Measured properties

In the laboratory, Si (donor-acceptor level of dislocation dangling bonds, plastically deformed p-type, for dislocation) shows a defect level above the valence band of 0.42 eV.
In the laboratory, ZnO (acceptor, Zn site, for Ag) shows a defect level above the valence band of 0.2 eV.
In the laboratory, SiC (P63mc, film, 6H, deep boron-related center, for boron-related D-center) shows a defect level above the valence band of 0.58 eV.
In the laboratory, Ge (first acceptor, 0/-, substitutional, for Au) shows a defect level above the valence band of 0.15 eV.
In the laboratory, SrTiO3 (acceptor, Fe3+ on Ti site, approximate, for Fe, 973 K) shows a defect level above the valence band of 0.6 eV.
According to lab measurements, GaP (acceptor, for Si) has a defect level above the valence band of 0.204 eV.
In the laboratory, GaAs (from fitting over temperature range, for Cr, 77 to 300 K) shows a defect level above the valence band of 0.7 eV.
According to lab measurements, Si (donor, (+/0), substitutional, activation enthalpy, for Ni) has a defect level above the valence band of 0.16 eV.
In the laboratory, GaP (F-43m, zincblende, shallow acceptor, Ga site, for Mg) shows a defect level above the valence band of 0.0599 eV.
According to lab measurements, CdTe (donor, Bi on Cd site, for Bi) has a defect level above the valence band of 0.71 eV.
In the laboratory, Ge (acceptor ionization energy, for In) shows a defect level above the valence band of 0.011 eV.
According to lab measurements, Si (positive charge state, p-type Czochralski, for divacancy) has a defect level above the valence band of 0.21 eV.
According to lab measurements, SiC (P63mc, 6H, acceptor, second of two levels, thermal ionisation energy, for Sc) has a defect level above the valence band of 0.55 eV.
In the laboratory, Si (acceptor (0/-), for Au) shows a defect level above the valence band of 0.57 eV.
In the laboratory, Ge (acceptor, for Pt) shows a defect level above the valence band of 0.2 eV.
In the laboratory, SiC (P63mc, 6H, acceptor, for B) shows a defect level above the valence band of 0.4 eV.
According to lab measurements, GaAs (F-43m, zincblende, acceptor, for Li) has a defect level above the valence band of 0.05 eV.
In the laboratory, Si (acceptor, thermal ionization energy, for In) shows a defect level above the valence band of 0.153 eV.
In the laboratory, Ge (Cu introduced into non-irradiated p-type, for Cu) shows a defect level above the valence band of 0.33 eV.
In the laboratory, Si (donor, interstitial, activation energy, for Fe) shows a defect level above the valence band of 0.39 eV.
In the laboratory, GaAs (F-43m, zincblende, acceptor, for Li) shows a defect level above the valence band of 0.23 eV.
According to lab measurements, Si (bistable defect, for Au-Cu pair) has a defect level above the valence band of 0.32 eV.
In the laboratory, GaAs (tentatively attributed to Ni, reported values scatter widely, for Ni) shows a defect level above the valence band of 0.35 eV.
According to lab measurements, Si (double donor, ++/+, interstitial, for V) has a defect level above the valence band of 0.32 eV.
According to lab measurements, Si (single acceptor, tentatively assigned to VFeV configuration, for divacancy-iron complex) has a defect level above the valence band of 0.34 eV.
In the laboratory, C (Fd-3m, diamond, acceptor, approximate, for B) shows a defect level above the valence band of 0.35 eV.
In the laboratory, Si (interstitial C, (+/0), for C) shows a defect level above the valence band of 0.27 eV.
In the laboratory, GaP (A-centre, optical threshold for holes, for Cu, 85 K) shows a defect level above the valence band of 0.51 eV.
In the laboratory, CoO (second ionisation of acceptor (-/2-), enthalpy from high-temperature defect equilibria, for Co vacancy) shows a defect level above the valence band of 0.65 eV.
According to lab measurements, Ge (single acceptor, for vacancy) has a defect level above the valence band of 0.2 eV.
According to lab measurements, Si (interstitial Fe, deep level, p-type, for Fe) has a defect level above the valence band of 0.39 eV.
According to lab measurements, Si (Fd-3m, diamond, shallow acceptor, for In) has a defect level above the valence band of 0.157 eV.